Experimental results

Researchers measured SrSO4 (celestite, 298 K) and found that its density is 3.972 g/cm³. When FeS2 (marcasite, from specific gravity) is measured, the density is 4.85 g/cm³.